MgSO4(H2O)7 (P212121, epsomite, 298.15 K) was studied experimentally, and its formation enthalpy equals -3384 kJ/mol.
BaI2(H2O)2 (monoclinic, 298 K) was studied experimentally, and its formation enthalpy equals -1218 kJ/mol.
As measured, CaS (298 K) is found to have a formation enthalpy of -482.8 kJ/mol.
As measured, LiH (298.15 K) is found to have a formation enthalpy of -90.54 kJ/mol.
NaI (298.16 K) was studied experimentally, and its formation enthalpy equals -288 kJ/mol.
Ag2Te (298 K) was studied experimentally, and its formation enthalpy equals -37.2 kJ/mol.
As measured, BaO is found to have a formation enthalpy of -553.5 kJ/mol.
Al3U was studied experimentally, and its formation enthalpy equals -114.3 kJ/mol.
Ca2SiO4 (Pnma, γ, 298 K) was studied experimentally, and its formation enthalpy equals -2253 kJ/mol.
BaSO4 (barite, 298 K) was studied experimentally, and its formation enthalpy equals -1468.3 kJ/mol.
ThS (cubic, 298 K) was studied experimentally, and its formation enthalpy equals -399.6 kJ/mol.
As measured, TeO2 (298 K) is found to have a formation enthalpy of -321.7 kJ/mol.